Reported measurements

Al2TiO5 (ceramic, pseudobrookite type, microcracked ceramic) | experimental | linear thermal expansion coefficient 1.5 10⁻⁶/K
YBa2Cu3O7 (123, perovskite, along a) | experimental | linear thermal expansion coefficient 12 10⁻⁶/K
La0.6Sr0.4CoO3 (purely thermal part at constant oxygen content, chemical expansion excluded) | experimental | linear thermal expansion coefficient 15.8 10⁻⁶/K
MgSiO3 (P21/c, clinoenstatite, 293 to 873 K) | experimental | linear thermal expansion coefficient 8.9 10⁻⁶/K
Au0.120Ag0.880 (293 to 1073 K) | experimental | linear thermal expansion coefficient 20.8 10⁻⁶/K
Dy (along c, 400 K) | experimental | linear thermal expansion coefficient 16.5 10⁻⁶/K
W (1573 K) | experimental | linear thermal expansion coefficient 5.19 10⁻⁶/K
B4C | experimental | linear thermal expansion coefficient 5.28 10⁻⁶/K
Si3N4 (ceramic, cutting tool ceramic) | experimental | linear thermal expansion coefficient 3 10⁻⁶/K
La0.6Sr0.4MnO3 | experimental | linear thermal expansion coefficient 12.6 10⁻⁶/K
CaCO3 (R-3c, calcite, along c) | experimental | linear thermal expansion coefficient 25.8 10⁻⁶/K
VC (fcc) | experimental | linear thermal expansion coefficient 7.2 10⁻⁶/K
Zn (P63/mmc, hcp, average over directions) | experimental | linear thermal expansion coefficient 29.7 10⁻⁶/K
KCl (Fm-3m, NaCl structure, 100 K) | experimental | linear thermal expansion coefficient 25.4 10⁻⁶/K
ZrSiO4 (ceramic, substantially pure body, 298 to 1273 K) | experimental | linear thermal expansion coefficient 4.59 10⁻⁶/K
CuCl (F-43m, powder, zincblende, 293 to 393 K) | experimental | linear thermal expansion coefficient 17 10⁻⁶/K